According to lab measurements, K2Pt(NO2)2Br2(H2O) (at 589 nm, least principal value, 298 K) has a refractive index of 1.626.

According to lab measurements, Al2SiO5 (P-1, at 589 nm, kyanite, greatest principal value) has a refractive index of 1.732.

According to lab measurements, Zn5(OH)8Cl2(H2O) (R-3m, at 589 nm, simonkolleite, in the basal plane) has a refractive index of 1.657.

In the laboratory, C (Fd-3m, at 400 nm, diamond) shows a refractive index of 2.464.

According to lab measurements, LiF (at 900 nm) has a refractive index of 1.388.

In the laboratory, (NH4)4CdCl6 (at 589 nm, middle principal value) shows a refractive index of 1.6042.

According to lab measurements, Pb2CuCl2(OH)4 (at 589 nm, diaboleite, single tabulated index) has a refractive index of 1.98.

According to lab measurements, MgCs2(SO4)2(H2O)6 (at 589 nm, greatest principal value, 298 K) has a refractive index of 1.4916.

According to lab measurements, Al (at 633 nm) has a refractive index of 1.3742.

According to lab measurements, TiO2 (amorphous, film, at 550 nm, ion beam sputtered, annealed in air at 275 C) has a refractive index of 2.43.

In the laboratory, MgHPO4(H2O)3 (Pbca, at 589 nm, newberyite, greatest principal value) shows a refractive index of 1.533.

In the laboratory, MnOOH (at 589 nm, manganite (γ), least principal value) shows a refractive index of 2.25.

In the laboratory, CaSO4 (at 589 nm, anhydrite, least principal value, 298 K) shows a refractive index of 1.571.

In the laboratory, AlVO4(H2O)3 (at 589 nm, steigerite, greatest principal value) shows a refractive index of 1.752.

According to lab measurements, Al2O3 (rounded) has a refractive index of 1.8.

In the laboratory, S (at 589 nm, native sulfur, biaxial, greatest principal value) shows a refractive index of 2.24.